Values from experiment

- SiC (P63mc, 4H, density-of-states): hole mass (experimental) 1 m_e
- Hg0.839Cd0.161Te (9.4e+14 carriers per cm³, n-type, heavy hole along [100], heavy holes): hole mass (experimental) 0.28 m_e
- Cd0.32Hg0.68Te: hole mass (experimental) 0.45 m_e
- GaN (P63mc, wurtzite, approximate, heavy holes): hole mass (experimental) 1 m_e
- Ge (Fd-3m, diamond, B parallel to [111], light holes, 4 K): hole mass (experimental) 0.0426 m_e
- CdS (lightly doped, 300 K): hole mass (experimental) 0.8 m_e
- Cu2Se (Fm-3m, α): hole mass (experimental) 0.5 m_e
- ZnTe (light holes, 300 K): hole mass (experimental) 0.15 m_e
- Si (lowest hole mass): hole mass (experimental) 0.16 m_e
- Ga0.5In0.5Sb (polycrystal, 1.8e+19 carriers per cm³, p-type, 300 K): hole mass (experimental) 0.28 m_e
- InSb (1.5e+20 carriers per cm³, optical effective mass, p-type, 298 K): hole mass (experimental) 0.4 m_e
- Ge (Fd-3m, diamond, split-off, 30 K): hole mass (experimental) 0.095 m_e
- InAs (F-43m, zincblende, heavy holes): hole mass (experimental) 0.33 m_e
- Ge (Fd-3m, diamond, heavy holes): hole mass (experimental) 0.352 m_e
- Ge (light holes, 298 K): hole mass (experimental) 0.04 m_e
- Mg2Sn (Fm-3m, CaF2 type, two degenerate upper valence bands, single value): hole mass (experimental) 1.3 m_e
- PbTe (Fm-3m, NaCl type, longitudinal, 4.2 K): hole mass (experimental) 0.24 m_e
- GaAs (density-of-states): hole mass (experimental) 0.48 m_e
- PbTe (Fm-3m, cubic, longitudinal): hole mass (experimental) 0.24 m_e
- Mn15Si26 (corrected for MnSi precipitates, along [001], 600 K): hole mass (experimental) 15 m_e
- InSb (F-43m, zincblende, 300 K): hole mass (experimental) 0.4 m_e
- ZnO (weighted average): hole mass (experimental) 0.59 m_e
- AgBr (Fm-3m, rocksalt, band mass, L point, corrected for polaron coupling, transverse): hole mass (experimental) 0.52 m_e
- PbSe (transverse, 0 K): hole mass (experimental) 0.034 m_e
- SiC (3C, light holes): hole mass (experimental) 0.45 m_e
- InAs (mean value): hole mass (experimental) 0.41 m_e
- Sn (α): hole mass (experimental) 0.195 m_e
- GaN (average weighted mass): hole mass (experimental) 0.6 m_e
- InSb (F-43m, zinc blende, approximate, light holes): hole mass (experimental) 0.016 m_e
- Si (density-of-states): hole mass (experimental) 0.61 m_e
- ZnO (P63mc, wurtzite): hole mass (experimental) 0.59 m_e
- PbTe: hole mass (experimental) 0.2 m_e